{"formula": "Si (bistable defect, one of two levels, for Au-Cu pair)", "source": "experimental", "defect level above the valence band [eV]": 0.42}
{"formula": "Si (donor, substitutional, for Au)", "source": "experimental", "defect level above the valence band [eV]": 0.35}
{"formula": "Cu2O (for Cu vacancy)", "source": "experimental", "defect level above the valence band [eV]": 0.45}
{"formula": "Ge (acceptor level, for Au)", "source": "experimental", "defect level above the valence band [eV]": 0.14}
{"formula": "GaP (deep acceptor, Ga site, in complex with nitrogen pair, for Cu)", "source": "experimental", "defect level above the valence band [eV]": 0.51}
{"formula": "SiC (P63mc, 6H, acceptor, thermal ionisation energy, one of two values, for Sc)", "source": "experimental", "defect level above the valence band [eV]": 0.55}
{"formula": "Si (hole trap, metastable pair, for FeV pair (interstitial Fe + vacancy))", "source": "experimental", "defect level above the valence band [eV]": 0.33}
{"formula": "GaN (C on N site, yellow luminescence band (2.1 eV), for C)", "source": "experimental", "defect level above the valence band [eV]": 0.9}
{"formula": "SiC (R3m, 15R, acceptor, one of inequivalent lattice sites, for Al)", "source": "experimental", "defect level above the valence band [eV]": 0.22}
{"formula": "GaAs (acceptor, neutral to singly ionized (0/-), substitutional Ga site, for Cu)", "source": "experimental", "defect level above the valence band [eV]": 0.14}
{"formula": "GaAs (acceptor, Ga site, isolated impurity, for Mn)", "source": "experimental", "defect level above the valence band [eV]": 0.11}
{"formula": "Si (PtH/H2-related, for Pt-H complex)", "source": "experimental", "defect level above the valence band [eV]": 0.4}
{"formula": "Si (hole trap, for Fe-divacancy complex)", "source": "experimental", "defect level above the valence band [eV]": 0.29}
{"formula": "Si (donor, pair axis <111>, for Fe-B pair)", "source": "experimental", "defect level above the valence band [eV]": 0.1}
{"formula": "GaN (acceptor, shallowest of four Zn levels, for Zn)", "source": "experimental", "defect level above the valence band [eV]": 0.34}
{"formula": "Si (interstitial boron, radiation induced, for B)", "source": "experimental", "defect level above the valence band [eV]": 0.43}
{"formula": "Si (donor, assignment to isolated Co disputed, for Co)", "source": "experimental", "defect level above the valence band [eV]": 0.4}
{"formula": "Si (level of the isolated lattice vacancy, p-type, for vacancy)", "source": "experimental", "defect level above the valence band [eV]": 0.13}
{"formula": "ZnS (deep acceptor, W2+/W+ charge transition, substitutional on Zn site, optical ionisation, for W)", "source": "experimental", "defect level above the valence band [eV]": 2.5}
{"formula": "Si (donor, for vacancy-oxygen-hydrogen complex)", "source": "experimental", "defect level above the valence band [eV]": 0.28}
{"formula": "ZnS (singly charged activator (acceptor), for Au)", "source": "experimental", "defect level above the valence band [eV]": 1.2}
{"formula": "Si (hole trap, p-type, Mo in-diffused by vacuum anneal, for Mo)", "source": "experimental", "defect level above the valence band [eV]": 0.29}
{"formula": "GaP (F-43m, acceptor, for Zn)", "source": "experimental", "defect level above the valence band [eV]": 0.07}